Experimental results

By experiment, one obtains for CuNdPbS3 (orthorhombic, experimental density) a density of 5.9 g/cm³. By experiment, one obtains for FeTiO3 (ilmenite, 293 K) a density of 4.786 g/cm³. By experiment, one obtains for ZnS (298 K) a density of 4.06 g/cm³. Measurements on Cu5As2 (koutekite, directly measured) yield a density of 8.48 g/cm³. By experiment, one obtains for Hg4SbO3(OH)3 (Cm, shakhovite, from specific gravity) a density of 8.38 g/cm³. By experiment, one obtains for K4P2O7(H2O)3 a density of 2.3 g/cm³. Measurements on AlPO4 (berlinite, hexagonal) yield a density of 2.618 g/cm³. By experiment, one obtains for PaO (Fm-3m, NaCl type, X-ray density) a density of 13.43 g/cm³.